Measured properties

Task: give the experimental result for Pb(Sc0.5Ta0.5)O3 (listed for 4 V/um bias).
Answer: ferroelectric Curie temperature 25 °C

Q: What ferroelectric Curie temperature has been measured for Pb0.7Ba0.3Nb2O6 (ceramic)?
A: 345 °C.

Q: What ferroelectric Curie temperature has been measured for LiKSr4Nb10O30 (tungsten bronze type)?
A: 145 °C.

Q: What ferroelectric Curie temperature has been measured for Bi4Ti2.98Nb0.01Ta0.01O12 (ceramic)?
A: 670 °C.

Q: What ferroelectric Curie temperature has been measured for K0.475Na0.475Li0.05Nb0.95Sb0.05O3 (ceramic, perovskite)?
A: 392 °C.

Q: What ferroelectric Curie temperature has been measured for HoBi3Ti3O12 (layer-structure oxide, ferroelectricity marked uncertain)?
A: 440 °C.

Task: give the experimental result for PbTiO3 (perovskite, tetragonal below transition).
Answer: ferroelectric Curie temperature 490 °C

Q: What ferroelectric Curie temperature has been measured for Sr2Nb2O7 (ceramic, perovskite-layered, textured 86%, spark plasma sintered)?
A: 1327 °C.

Task: give the experimental result for BiFeO3.
Answer: ferroelectric Curie temperature 836 °C

Task: give the experimental result for BaTiO3 (ceramic, perovskite, tetragonal).
Answer: ferroelectric Curie temperature 115 °C

Task: give the experimental result for LiTaO3 (near-stoichiometric).
Answer: ferroelectric Curie temperature 703 °C

Q: What ferroelectric Curie temperature has been measured for Ba0.75Sr0.25TiO3 (approximate)?
A: 40 °C.

Task: give the experimental result for K0.5Bi4.5Ti4O15.
Answer: ferroelectric Curie temperature 515 °C

Q: What ferroelectric Curie temperature has been measured for K0.45Na0.55NbO3 (ceramic)?
A: 420 °C.

Task: give the experimental result for Cd2CrNbO6.
Answer: ferroelectric Curie temperature -203 °C

Task: give the experimental result for HCl (solid).
Answer: ferroelectric Curie temperature -174.6 °C

Task: give the experimental result for K0.55Na0.45NbO3 (ceramic, with KCN sintering additive, 92.5% dense, on heating).
Answer: ferroelectric Curie temperature 399.5 °C

Q: What ferroelectric Curie temperature has been measured for Pb0.98La0.02(Zr0.65Ti0.35)0.995O3 (ceramic, temperature of maximum permittivity)?
A: 325 °C.

Task: give the experimental result for NaNO2 (first-order transition).
Answer: ferroelectric Curie temperature 160 °C

Q: What ferroelectric Curie temperature has been measured for Bi0.5Pb0.5Sc0.25Fe0.25Ti0.5O3 (ceramic, perovskite, approximate morphotropic phase boundary composition)?
A: 440 °C.

Q: What ferroelectric Curie temperature has been measured for K0.4536Na0.4536Li0.0528Ag0.04Nb0.96Sb0.04O3 (ceramic, perovskite)?
A: 370 °C.

Q: What ferroelectric Curie temperature has been measured for ((K0.5Na0.5)(Nb0.965Sb0.035)O3)0.96(CaZrO3)0.01((Bi0.5K0.5)HfO3)0.03 (ceramic, 001-textured, F001 98%)?
A: 242 °C.

Task: give the experimental result for BaTiO3 (perovskite, tetragonal).
Answer: ferroelectric Curie temperature 120 °C

Task: give the experimental result for Ba0.5Sr0.5Nb2O6 (on cooling).
Answer: ferroelectric Curie temperature 118 °C

Q: What ferroelectric Curie temperature has been measured for Ba4.35Na1.65Nb9.65Ti0.35O30?
A: 495 °C.

Q: What ferroelectric Curie temperature has been measured for NH4In(SO4)2(H2O)12 (alum)?
A: -146 °C.

Task: give the experimental result for K0.45Sr0.55Nb1.55O4.65 (tetragonal tungsten bronze, nominal melt composition).
Answer: ferroelectric Curie temperature 156 °C

Task: give the experimental result for BiFeO3 (rhombohedral perovskite, approximate).
Answer: ferroelectric Curie temperature 830 °C

Task: give the experimental result for LiTaO3 (approximate value).
Answer: ferroelectric Curie temperature 600 °C

Q: What ferroelectric Curie temperature has been measured for KNO3 (approximate)?
A: 125 °C.

Q: What ferroelectric Curie temperature has been measured for LiKSr4Nb10O30?
A: 145 °C.

Q: What ferroelectric Curie temperature has been measured for BaTiO3 (approximate value)?
A: 130 °C.